Laboratory data

Task: give the experimental result for SiC (P63mc, (0001) face, 4H, p-type, annealed 500 C 30 min, ideality 1.08, with TiW).
Answer: Schottky barrier for holes 1.9 eV

Q: What Schottky barrier for holes has been measured for SiC (P63mc, 4H, p-type, before anneal, with Ni)?
A: 1.3 eV.

Q: What Schottky barrier for holes has been measured for GaN ((0001) face, with Cs)?
A: 3.2 eV.

Q: What Schottky barrier for holes has been measured for InP ((100) face, p-type, chemically etched surface, with Al, 300 K)?
A: 0.92 eV.

Task: give the experimental result for Hg0.78Cd0.22Te (p-type, with Al).
Answer: Schottky barrier for holes 0.1 eV

Q: What Schottky barrier for holes has been measured for GaSe (p-type, cleaved surface, with Al)?
A: 1.1 eV.

Q: What Schottky barrier for holes has been measured for Si ((110) face, p-type, epitaxial (110), 7-fold {111}A interface, with NiSi2)?
A: 0.45 eV.

Q: What Schottky barrier for holes has been measured for SiC (4H, before anneal, with Au)?
A: 1.4 eV.

Task: give the experimental result for CuInSe2 (I-42d, chalcopyrite, effective barrier height, with Al).
Answer: Schottky barrier for holes 0.48 eV

Task: give the experimental result for CuInSe2 (film, p-type, with Mo).
Answer: Schottky barrier for holes 0.3 eV

Q: What Schottky barrier for holes has been measured for Si (p-type, with MoSi2)?
A: 0.55 eV.

Q: What Schottky barrier for holes has been measured for CdTe (with Cu)?
A: 0.95 eV.

Q: What Schottky barrier for holes has been measured for Si (p-type, thick PtSi film, detector array, with PtSi)?
A: 0.27 eV.

Task: give the experimental result for Si ((100) face, p-type Si, with Sb).
Answer: Schottky barrier for holes 0.19 eV

Task: give the experimental result for GaP ((110) face, laterally homogeneous, image-force corrected, with Ti).
Answer: Schottky barrier for holes 1 eV

Q: What Schottky barrier for holes has been measured for SiC (P63mc, (0001) face, 4H, p-type, contact annealed at 500 C, with Ti0.58W0.42)?
A: 1.7 eV.

Q: What Schottky barrier for holes has been measured for Si (p-type, with TiSi2)?
A: 0.53 eV.

Q: What Schottky barrier for holes has been measured for InSb (interface Fermi level relative to valence-band maximum, with Au)?
A: 0 eV.

Task: give the experimental result for GaAs (with ErP0.6As0.4).
Answer: Schottky barrier for holes 0.48 eV

Task: give the experimental result for CdTe ((100) face, as-deposited electroless contact, Br2-methanol etch, with Au).
Answer: Schottky barrier for holes 0.5 eV

Q: What Schottky barrier for holes has been measured for Al0.48In0.52As (1.4e+16 carriers per cm³, p-type, Ti/Pt/Au contact stack, with Ti)?
A: 0.76 eV.

Task: give the experimental result for SiC (P63mc, (000-1) face, 6H, p-type, C face, contact annealed at 600 C, with Al).
Answer: Schottky barrier for holes 1 eV

Task: give the experimental result for GaAs (p-type, chemically etched, unannealed, hydrogenated in 0.5 atm H2, with Pd, 298 K).
Answer: Schottky barrier for holes 0.5 eV

Task: give the experimental result for GaAs (vacuum-cleaved surface, with Au, 298 K).
Answer: Schottky barrier for holes 0.48 eV